Reported measurements

By experiment, one obtains for (NH4)2BeF4 (along b, 153 K) a spontaneous polarisation of 0.22 μC/cm².

Measurements on AgNa(NO2)2 (310 K) yield a spontaneous polarisation of 1.5 μC/cm².

By experiment, one obtains for K4Ru(CN)6(H2O)3 (208 K) a spontaneous polarisation of 1.4 μC/cm².

Measurements on (NH4)2BeF4 (163 K) yield a spontaneous polarisation of 0.2 μC/cm².

Measurements on LiTaO3 (along c, 298 K) yield a spontaneous polarisation of 50 μC/cm².

Measurements on Cu3Nb2O8 yield a spontaneous polarisation of 0.0018 μC/cm².

By experiment, one obtains for MnWO4 a spontaneous polarisation of 0.006 μC/cm².

By experiment, one obtains for BaTiO3 (along polar axis, well below Curie temperature, along c) a spontaneous polarisation of 26 μC/cm².

By experiment, one obtains for PbTiO3 (tetragonal perovskite, along c, 295 K) a spontaneous polarisation of 75 μC/cm².

Measurements on BiFeO3 (film, remanent polarisation, approximate) yield a spontaneous polarisation of 100 μC/cm².

By experiment, one obtains for TlInS2 (ferroelectric phase below Tc, in the basal plane) a spontaneous polarisation of 0.2 μC/cm².

By experiment, one obtains for BiFeO3 (film, epitaxial film on 111 SrTiO3/rutile TiO2/GaN, approximate) a spontaneous polarisation of 90 μC/cm².

By experiment, one obtains for DyMnO3 (approximate, spin-induced, with Dy moments ordered at the Mn wave vector, along c) a spontaneous polarisation of 0.2 μC/cm².

Measurements on DyMnO3 (orthorhombic perovskite, approximate, low temperature spiral magnetic phase) yield a spontaneous polarisation of 0.2 μC/cm².

By experiment, one obtains for BaTiO3 (film, saturation polarisation, poled untextured polycrystalline MOCVD film) a spontaneous polarisation of 16 μC/cm².

By experiment, one obtains for LiTaO3 (C3v, along c) a spontaneous polarisation of 50 μC/cm².

By experiment, one obtains for NaH3(SeO3)2 (maximum, below 94 K, along [103]) a spontaneous polarisation of 4.3 μC/cm².

By experiment, one obtains for CuCrO2 a spontaneous polarisation of 0.016 μC/cm².

Measurements on Sr0.6Ba0.4Nb2O6 yield a spontaneous polarisation of 32 μC/cm².

Measurements on TbMn2O5 (maximum value over temperature) yield a spontaneous polarisation of 0.04 μC/cm².

Measurements on YMnO3 (film, hexagonal, epitaxial sputtered film on GaN, approximate, reduced from bulk) yield a spontaneous polarisation of 3 μC/cm².

By experiment, one obtains for SbSI (maximum value, approximate) a spontaneous polarisation of 20 μC/cm².

Measurements on KIO3 (perovskite, may be a minimum value from hysteresis loops, 173 K) yield a spontaneous polarisation of 2.9 μC/cm².

Measurements on BaTiO3 (tetragonal perovskite, saturation polarisation, 296 K) yield a spontaneous polarisation of 26 μC/cm².

Measurements on Pb0.92La0.08(Zr0.65Ti0.35)0.98O3 (298 K) yield a spontaneous polarisation of 32 μC/cm².

By experiment, one obtains for BiFeO3 (film, remanent, epitaxial on (110) SrTiO3, pseudocubic indices, along [110]) a spontaneous polarisation of 80 μC/cm².

Measurements on K2Sr9Nb20O60 (tetragonal potassium tungsten bronze, along c) yield a spontaneous polarisation of 24 μC/cm².

By experiment, one obtains for ErMnO3 a spontaneous polarisation of 5.6 μC/cm².

Measurements on Bi0.67Ba0.33Fe0.67Ti0.33O3 (ceramic, perovskite, 298 K) yield a spontaneous polarisation of 35 μC/cm².

Measurements on Ba0.72Sr0.28Nb2O6 (300 K) yield a spontaneous polarisation of 30.5 μC/cm².

Measurements on DyMnO3 (approximate, low temperature, spin-spiral induced) yield a spontaneous polarisation of 0.2 μC/cm².

Measurements on LiNbO3 (R3c, lithium niobate type, maximum value) yield a spontaneous polarisation of 71 μC/cm².